Laboratory data

formula & method & unit cell \\
\hline
Ag2Se (α, orthorhombic) & experiment & a = 4.332 Å \\
PbWO4 (I41/a, scheelite) & experiment & a = 5.44 Å, c = 12.01 Å \\
(H2GaNH2)3 (monoclinic, 106 K) & experiment & a = 5.761 Å, b = 8.508 Å, c = 8.085 Å \\
SiO2 (zeolite H-ZSM-5, monoclinic, a-unique setting, alpha 90.67 deg) & experiment & a = 20.107 Å, b = 19.879 Å, c = 13.369 Å \\
CuTi2(PO4)2O2 (powder, α) & experiment & a = 7.561 Å, b = 7.092 Å, c = 7.487 Å \\
Li2PO2N & experiment & a = 9.069 Å, b = 5.4 Å, c = 4.686 Å \\
NaFe4Sb12 (Im-3, skutterudite) & experiment & a = 9.176 Å \\
BeMn(PO4)(OH) (väyrynenite, natural, Mn site about 0.69 Mn, 0.22 Fe) & experiment & a = 4.726 Å, b = 14.525 Å, c = 5.416 Å \\
La0.33Ca0.33Sr0.34MnO3 (I4/mcm, powder, tetragonal perovskite) & experiment & a = 5.361 Å, c = 7.786 Å \\
Ce (Fm-3m, β, A1) & experiment & a = 5.172 Å \\
NiS2 (Pa-3, powder, pyrite type, synthesised in LiCl-KCl melt) & experiment & a = 5.682 Å \\
Pd3S & experiment & a = 6.088 Å, b = 5.374 Å, c = 7.453 Å \\